As measured, CuInSe2 (I-42d, chalcopyrite, direct, A transition, electrolyte electroreflectance) is found to have a band gap of 1.04 eV.

As measured, BN (hexagonal, approximate value) is found to have a band gap of 5.9 eV.

As measured, SiO2 (amorphous, 300 K) is found to have a band gap of 8.5 eV.

As measured, InN (P63mc, wurtzite, approximate value) is found to have a band gap of 0.7 eV.

As measured, Pr2O3 (film, grown by MBE) is found to have a band gap of 3.2 eV.

As measured, Zn3In2S6 (E perpendicular to c, photocapacitance, 77 K) is found to have a band gap of 2.82 eV.

As measured, MoSi2N4 (film, 2D layer grown by CVD) is found to have a band gap of 1.94 eV.

As measured, ZnS (cubic, direct) is found to have a band gap of 3.7 eV.